E_g(TlI) = 2.8 eV.

Cs2AgTlBr6 is a semiconductor with a band gap of 0.95 eV.